Values from experiment

| composition | Young's modulus [GPa], experimental |
|---|---|
| MgO (polycrystal, corrected to zero porosity, 273 K) | 309 |